{"formula": "Cd (along c, 273 K)", "source": "measured", "resistivity [μΩ cm]": 7.7}
{"formula": "SN (polythiazyl, (SN)x, conductivity, 298 K)", "source": "measured", "resistivity [μΩ cm]": 500}